Experimental results

[experimental] K (bcc, standard enthalpy of atomization, 298 K): cohesive energy = 89 kJ/mol
[experimental] Yb (heat of sublimation at 25 C, 298 K): cohesive energy = 152.1 kJ/mol
[experimental] Eu (enthalpy of atomization at 298 K, 298 K): cohesive energy = 175.3 kJ/mol
[experimental] Rb (enthalpy of sublimation): cohesive energy = 80.9 kJ/mol
[experimental] As (enthalpy of atomization at room temperature, 298 K): cohesive energy = 303 kJ/mol
[experimental] Os (enthalpy of atomisation at 298 K, not 0 K, 298 K): cohesive energy = 787 kJ/mol
[experimental] C (diamond, 0 K): cohesive energy = 711 kJ/mol
[experimental] Tl (atomisation enthalpy at 298 K, from standard state, 298 K): cohesive energy = 179.9 kJ/mol
[experimental] Te (atomisation enthalpy at 298 K, from standard state, 298 K): cohesive energy = 196.7 kJ/mol
[experimental] Cu (bulk sublimation energy): cohesive energy = 337.4 kJ/mol
[experimental] Li (standard enthalpy of sublimation (atomization)): cohesive energy = 159.4 kJ/mol
[experimental] Ge (sublimation enthalpy to atoms): cohesive energy = 372 kJ/mol